Values from experiment

When BeO (theoretical density) is measured, the density is 3.008 g/cm³.
Researchers measured Mn (I-43m, α, 298 K) and found that its density is 7.43 g/cm³.
Researchers measured Np(BH4)4 (P42/nmc) and found that its density is 2.23 g/cm³.
Researchers measured Gd3Ga5O12 (garnet, 293 K) and found that its density is 7.09 g/cm³.
When BeAl2O4 (alexandrite, printed as specific gravity) is measured, the density is 3.7 g/cm³.
When Au (solid at melting point, 1337 K) is measured, the density is 18.4 g/cm³.
Researchers measured SrHCl (P4/nmm, PbClF type, 298 K) and found that its density is 3.48 g/cm³.
Researchers measured KCa12(SiO4)4(SO4)2O2F (nabimusaite, trigonal, directly measured) and found that its density is 2.92 g/cm³.
When SrB6 (288 K) is measured, the density is 3.39 g/cm³.
Researchers measured Pm (given as specific gravity, 293 K) and found that its density is 7.264 g/cm³.
When NdRhIn (P-62m, Fe2P type) is measured, the density is 9.1 g/cm³.
Researchers measured CaAl2Si2O8 (anorthite, theoretical density) and found that its density is 2.76 g/cm³.
Researchers measured (NH4)2Mg(SO4)2(H2O)6 (boussingaultite) and found that its density is 1.7 g/cm³.
Researchers measured CsBr (cubic, 573 K) and found that its density is 4.241 g/cm³.
Researchers measured Al4(OH)8Si4O10(H2O)4 (halloysite (endellite), calculated from unit cell) and found that its density is 2.12 g/cm³.
When C60 (fcc) is measured, the density is 1.7 g/cm³.
When SiO2 (amorphous, film, thermally grown oxide on Si) is measured, the density is 2.2 g/cm³.
When Cd3As2 (300 K) is measured, the density is 6.21 g/cm³.
When ZrB12 is measured, the density is 3.609 g/cm³.
When Ag2S (P21/c, acanthite (Ag2S III, monoclinic), 298 K) is measured, the density is 7.248 g/cm³.
When Cr2(SO4)3(H2O)15 (amorphous, 290 K) is measured, the density is 1.867 g/cm³.
Researchers measured Ca2Fe(PO4)2(H2O)4 (P-1, anapaite) and found that its density is 2.81 g/cm³.
Researchers measured Eu2Si2O7 (type A (tetragonal), 293 K) and found that its density is 5.68 g/cm³.
Researchers measured AgSbS2 (Cc, miargyrite) and found that its density is 5.25 g/cm³.